Measured properties

compound	density (measured) [g/cm³]
BaCa(CO3)2 (alstonite, specific gravity)	3.706
NdB6	4.93
CaAl4O7 (specific gravity)	2.9
Mg2V2O7 (P-1, triclinic, from X-ray cell)	3.26
Ca0.5Si10.5Al1.5O0.5N15.5 (P31c, α'-sialon (α-Si3N4 type), observed density)	3.16
NbN (cubic, 298 K)	8.47
ZnS (F-43m, sphalerite, approximate specific gravity)	4
ZnSe(N2H4) (hexagonal)	2.63
Cu2ZnSnSe4 (tetragonal, experimental)	5.62
La6CoGe2S14 (hexagonal, calculated from X-ray cell)	4.608
Bi (given as specific gravity)	9.8
Be2(OH)BO3 (hambergite, 298 K)	2.35
Ag3AsS3 (xanthoconite)	5.54
AlCl3 (printed as specific gravity, 293 K)	2.4
Mn7Si3O12(OH)2 (leucophoenicite)	3.85
TlBr (450 K)	7.2811
Fe2O3 (R-3c, α-Al2O3 type (trigonal), X-ray density)	5.274
Fe (commercially pure iron)	7.89
Mg9Si4O16F2 (clinohumite, X-ray density)	3.211
AlBeSiO4(OH) (P21/c, euclase, 298 K)	3.116
Al(OH)3 (gibbsite, 298 K)	2.441
Be (polycrystal, grade I-70H)	1.85
Mg (drawn, annealed)	1.74
CoZr3 (Cmcm, PuBr3 (BRe3) type)	7.07
Zr (initial density of shock-compression sample)	6.49
Gd2Fe17 (hexagonal)	8.1
Sb2O2SO4 (298 K)	4.89
SnCl2 (298 K)	3.9
Al7O3(BO3)(SiO4)3 (Pnma, dumortierite)	3.41
SiC0.33O1.33 (amorphous, polymer-derived, pyrolysed at 1000 C, under 1 wt% free carbon)	2.23
SiO2 (coesite, printed as specific gravity)	2.93
ZnAl2S4 (P63mc, wurtzite, experimental density)	2.65